{"formula": "SiC (ceramic, density 3.10 g/cm3)", "source": "measured", "Young's modulus [GPa]": 393}
{"formula": "ZrC0.94 (isotropic average from single-crystal stiffnesses; given for ZrC0.94 to ZrC0.89, 298 K)", "source": "measured", "Young's modulus [GPa]": 407}
{"formula": "MoS2 (bulk, approximate)", "source": "measured", "Young's modulus [GPa]": 200}
{"formula": "Pt (polycrystal, annealed, 296 K)", "source": "measured", "Young's modulus [GPa]": 168}